Values from experiment

By experiment, one obtains for MnFe2O4 (spinel) a saturation moment per atom of 0.643 μB. By experiment, one obtains for YTiO3 (perovskite, along b) a saturation moment per atom of 0.168 μB. By experiment, one obtains for Fe (mean moment per iron atom) a saturation moment per atom of 2.18 μB. By experiment, one obtains for Fe (saturation, extrapolated to 0 K) a saturation moment per atom of 2.221 μB. By experiment, one obtains for YFe11Ti (I4/mmm, ThMn12 type) a saturation moment per atom of 1.46 μB. By experiment, one obtains for Ni52Mn26Ga22 (5 K) a saturation moment per atom of 0.897 μB. Measurements on Tb0.2Dy0.8Al2 (4.2 K) yield a saturation moment per atom of 3.03 μB. Measurements on Sr1.85Nd0.15FeMoO6 (I4/m, polycrystal, tetragonal double perovskite, 100 K) yield a saturation moment per atom of 0.283 μB. By experiment, one obtains for ZrFe2 (Fd-3m, MgCu2 type) a saturation moment per atom of 1.03 μB. By experiment, one obtains for Mn2Sn0.875Ge0.125O4 (spinel, 0 K) a saturation moment per atom of 0.0571 μB. By experiment, one obtains for MnCr2O4 a saturation moment per atom of 0.176 μB. Measurements on Co2Cr0.6Fe0.4Al (Fm-3m, polycrystal, L2_1) yield a saturation moment per atom of 0.912 μB. Measurements on Fe (film, 3.4 monolayer film on Cu(100), spin plus orbital moment) yield a saturation moment per atom of 3.56 μB. Measurements on Y3Fe4.5Zn0.5O11.5F0.5 (Ia-3d, garnet, 0 K) yield a saturation moment per atom of 0.13 μB. By experiment, one obtains for Rh2Mn1.12Sb0.88 (tetragonally distorted L2_1 Heusler) a saturation moment per atom of 0.85 μB. Measurements on Ag2NiInF7 (spontaneous moment, extrapolated to 0 K) yield a saturation moment per atom of 0.00255 μB. Measurements on GdAl1.76Ni0.24 yield a saturation moment per atom of 2.41 μB. Measurements on UPt (Cmcm, CrB type) yield a saturation moment per atom of 0.113 μB. Measurements on Zn0.85V0.15O (film, approximate, printed per V, 300 K) yield a saturation moment per atom of 0.038 μB. By experiment, one obtains for Fe2CrAl (Fm-3m, L21, 4.2 K) a saturation moment per atom of 0.417 μB. Measurements on Co2FeAl yield a saturation moment per atom of 1.38 μB. Measurements on MnFe2O4 (Fd-3m, spinel) yield a saturation moment per atom of 0.643 μB. By experiment, one obtains for MnNi3 (Pm-3m, Cu3Au type (L1_2)) a saturation moment per atom of 1.02 μB. Measurements on GdFeO3 (orthoferrite, weak ferromagnetic moment of canted antiferromagnet) yield a saturation moment per atom of 0.0098 μB.